Values from experiment

- CdS (film, cubic (zincblende), chemical bath deposited on ITO, as deposited, optical transmission and reflection, 298 K): optical gap (lab-measured) 2.5 eV
- Cr(OH)3 (film, passive film grown on Cr at low potential, composition inferred, photocurrent spectroscopy): optical gap (lab-measured) 2.5 eV
- SnS (film, orthorhombic, direct, as deposited, Tauc plot, 298 K): optical gap (lab-measured) 1.9 eV
- Si (amorphous, film, hydrogenated a-Si:H, undoped, Tauc extrapolation): optical gap (lab-measured) 1.8 eV
- SbSI (light polarised perpendicular to spontaneous polarisation, optical absorption, in the basal plane): optical gap (lab-measured) 1.9 eV
- C (amorphous, film, sp2-rich a-C, unhydrogenated, 440 W RF power, optical absorption): optical gap (lab-measured) 1.2 eV
- HfO2 (amorphous, film, ion-beam sputtered, as deposited, 925 nm thick, transmittance and reflectance fit): optical gap (lab-measured) 5.1 eV
- InP (film, 1.7e+20 carriers per cm³, n-type, Se-doped, Burstein-Moss shifted photoluminescence edge, photoluminescence edge, 300 K): optical gap (lab-measured) 1.9 eV
- ZnRh2O4 (absorption onset, p-type): optical gap (lab-measured) 2.1 eV
- CeOs4As12 (Im-3, filled skutterudite, optical): optical gap (lab-measured) 0.1 eV
- Rb3Sb2Br9: optical gap (lab-measured) 2.5 eV
- NaBr (approximate one-photon absorption edge): optical gap (lab-measured) 7.7 eV
- Ba0.6Sr0.4TiO3 (Pm-3m, powder, cubic, UV-vis absorption): optical gap (lab-measured) 3.1 eV
- GaAs (direct, optical absorption edge, 4 K): optical gap (lab-measured) 1.5 eV
- TiO2 (I41/amd, anatase, approximate): optical gap (lab-measured) 3.4 eV
- VO2 (film, monoclinic, approximate, lower of two gaps, indirect-allowed transitions assumed, Tauc plot extrapolation): optical gap (lab-measured) 0.5 eV
- ZnO (film, undoped, spray deposited): optical gap (lab-measured) 3.3 eV
- PrSF (tetragonal, PbFCl type, diffuse reflectance): optical gap (lab-measured) 2.6 eV
- V2O5 (Pmmn, orthorhombic, E perpendicular to c, extrapolated to 0 K, in the basal plane, 0 K): optical gap (lab-measured) 2.5 eV